Zr was studied experimentally, and its heat of fusion equals 19 kJ/mol. HCl (solid) was studied experimentally, and its heat of fusion equals 2 kJ/mol. As measured, Cu2O is found to have a heat of fusion of 65 kJ/mol. As measured, H3PO4 is found to have a heat of fusion of 13 kJ/mol. Am (γ) was studied experimentally, and its heat of fusion equals 14 kJ/mol. As measured, In is found to have a heat of fusion of 3.3 kJ/mol. As measured, Cd (P63/mmc, hcp) is found to have a heat of fusion of 6.2 kJ/mol. As measured, Y2O3 is found to have a heat of fusion of 84 kJ/mol.